According to lab measurements, SiO2 (amorphous, approximate, 300 K) has a breakdown field of 5 MV/cm.
In the laboratory, BeO (ceramic) shows a breakdown field of 0.12 MV/cm.
According to lab measurements, KBr (at 1060 nm, optical breakdown, 30 ps Nd:YAG laser pulses) has a breakdown field of 5.33 MV/cm.
In the laboratory, Ba0.88Bi0.12Mg0.06Ti0.94O3 (film, average breakdown strength, chemical solution deposited) shows a breakdown field of 2.08 MV/cm.
According to lab measurements, Ta2O5 (film, anodic 2200 A film, sputtered Ta counterelectrode, onset of current increase) has a breakdown field of 0.68 MV/cm.
According to lab measurements, Al2O3 (film, sputtered, self-healing breakdown) has a breakdown field of 5 MV/cm.
According to lab measurements, ZnO has a breakdown field of 0.4 MV/cm.
In the laboratory, KCl (at 1064 nm, laser-induced, optical field) shows a breakdown field of 0.86 MV/cm.
According to lab measurements, RbBr (optical-frequency field of CO2 laser, not d.c.) has a breakdown field of 0.78 MV/cm.
According to lab measurements, AlN (ceramic, commercial substrate grade) has a breakdown field of 0.15 MV/cm.
In the laboratory, SiC (critical field) shows a breakdown field of 2.2 MV/cm.
In the laboratory, SiC (P63mc, 6H, avalanche breakdown, along c) shows a breakdown field of 5.5 MV/cm.
In the laboratory, RbCl shows a breakdown field of 0.85 MV/cm.
According to lab measurements, BeO (ceramic, 99.5% BeO, 60 Hz ac, disk 1/4 inch thick) has a breakdown field of 0.087 MV/cm.
According to lab measurements, Si3N4 (amorphous, film, plasma-deposited, nominal composition) has a breakdown field of 5 MV/cm.
According to lab measurements, GaN (P63mc, wurtzite, approximate critical field) has a breakdown field of 3 MV/cm.
In the laboratory, SiO2 shows a breakdown field of 3 MV/cm.
According to lab measurements, KCl (d.c., 298 K) has a breakdown field of 1 MV/cm.
In the laboratory, SiC (P63mc, 6H, donor doping 1e17 cm-3, along c) shows a breakdown field of 3.2 MV/cm.
According to lab measurements, RbCl (optical-frequency field of CO2 laser, not d.c.) has a breakdown field of 0.93 MV/cm.
According to lab measurements, Si3N4 (amorphous, film, typical passivation layer) has a breakdown field of 10 MV/cm.
According to lab measurements, BaTiO3 (298 K) has a breakdown field of 0.075 MV/cm.